Ag0.972Sn0.028 (polycrystal, for Ag, 973 to 1123 K) by measurement -> activation energy of diffusion 162 kJ/mol
Co0.89Ni0.11 (for Ni, 1514 to 1683 K) by measurement -> activation energy of diffusion 304 kJ/mol
Ca2MgSi2O7 (akermanite, for O, in the basal plane, 1073 to 1576 K) by measurement -> activation energy of diffusion 278 kJ/mol
Al (fcc, for Al, 673 to 883 K) by measurement -> activation energy of diffusion 144 kJ/mol
Ni0.96Sn0.04 (polycrystal, chemical interdiffusion, for Sn, 1223 to 1473 K) by measurement -> activation energy of diffusion 251 kJ/mol
Mo0.2Ni0.8 (polycrystal, for Mo, 1223 to 1573 K) by measurement -> activation energy of diffusion 211 kJ/mol
Nb (for W, 2175 to 2443 K) by measurement -> activation energy of diffusion 653 kJ/mol
Fe0.83Cr0.17 (for Cr, 1073 to 1673 K) by measurement -> activation energy of diffusion 218 kJ/mol
Ta (polycrystal, for Fe, 2053 to 2330 K) by measurement -> activation energy of diffusion 330 kJ/mol
Mo (Im-3m, bcc, for Mo) by measurement -> activation energy of diffusion 461 kJ/mol
Ni (for B) by measurement -> activation energy of diffusion 96 kJ/mol
Ag0.17Au0.83 (for Ag, 903 to 1283 K) by measurement -> activation energy of diffusion 171 kJ/mol
Ni (for Al) by measurement -> activation energy of diffusion 268 kJ/mol
Ni (polycrystal, chemical diffusion, 0-9 at.% In, for In, 1173 to 1373 K) by measurement -> activation energy of diffusion 206 kJ/mol
Er (hexagonal, for Er, along c) by measurement -> activation energy of diffusion 302 kJ/mol
Fe (α, for C) by measurement -> activation energy of diffusion 80 kJ/mol
Fe (Fm-3m, polycrystal, γ, for U, 1223 to 1348 K) by measurement -> activation energy of diffusion 133 kJ/mol
Mo0.657W0.343 (chemical interdiffusion, composition converted from wt%, for W, 2273 to 2773 K) by measurement -> activation energy of diffusion 451 kJ/mol
Mo (second of two exponential terms, for Mo, 1360 to 2773 K) by measurement -> activation energy of diffusion 549 kJ/mol
Ni0.53Sb0.47 (γ, for Ni, in the basal plane, 860 to 1373 K) by measurement -> activation energy of diffusion 163 kJ/mol
Zr (Im-3m, polycrystal, β, for Nb, 1167 to 1433 K) by measurement -> activation energy of diffusion 132 kJ/mol
MgO (tracer, doped with 380 ppm Li, pO2 1 torr, for O, 1313 to 1423 K) by measurement -> activation energy of diffusion 178 kJ/mol
Pt (dilute, for Ni) by measurement -> activation energy of diffusion 181 kJ/mol
Zn (for Au, in the basal plane, 588 to 688 K) by measurement -> activation energy of diffusion 124 kJ/mol
Fe (α, dilute, for N, 273 to 873 K) by measurement -> activation energy of diffusion 78 kJ/mol
Fe0.9957Mn0.0043 (polycrystal, fcc, for Ni) by measurement -> activation energy of diffusion 282 kJ/mol
Ti (polycrystal, β, second (low-Q) term of two-exponential fit, for Sn, 1226 to 1868 K) by measurement -> activation energy of diffusion 132 kJ/mol
Co0.8Fe0.2 (fcc, interdiffusion, for Co-Fe, 1273 to 1673 K) by measurement -> activation energy of diffusion 218 kJ/mol
Fe (Im-3m, α (bcc), for C) by measurement -> activation energy of diffusion 88 kJ/mol
Cu (for S, 1073 to 1273 K) by measurement -> activation energy of diffusion 206 kJ/mol
Ca9NaMg(PO4)7 (merrillite, 3He, meteoritic mineral, for He) by measurement -> activation energy of diffusion 136 kJ/mol
(Ti0.5Nb0.5)2AlC (Ti-Nb interdiffusion coefficient at Matano interface composition, for Ti-Nb, 1723 to 1873 K) by measurement -> activation energy of diffusion 591 kJ/mol